Values from experiment

V3In | experimental | superconducting temperature 13.9 K
Pb0.25Tl0.75 (solid solution, 75 at.% Tl) | experimental | superconducting temperature 2.5 K